- Os (5s, for Os): core-level binding energy (measured) 88 eV
- K3Rh(NO2)3Cl3 (2p3/2, for Cl): core-level binding energy (measured) 198.8 eV
- La2Hf2O7 (Fd-3m, film, pyrochlore, 4f7/2, C 1s at 284.6 eV, for Hf): core-level binding energy (measured) 17.4 eV
- W (5s, for W): core-level binding energy (measured) 75 eV
- La2(CO3)3 (3d5/2, for La): core-level binding energy (measured) 838.2 eV
- Nd (5s, for Nd): core-level binding energy (measured) 37.5 eV
- TiC (1s, for C): core-level binding energy (measured) 281.6 eV
- I (4d3/2, from valence band top, for I): core-level binding energy (measured) 50.6 eV
- Tb (4p3/2, for Tb): core-level binding energy (measured) 284 eV
- AlN (2p, for Al): core-level binding energy (measured) 74.6 eV
- CuIn0.95Ga0.05Se2 (film, chalcopyrite, 3d, C1s reference at 284.7 eV, after argon ion etching, for Se): core-level binding energy (measured) 54.1 eV
- Li (1s, metal, for Li): core-level binding energy (measured) 54.8 eV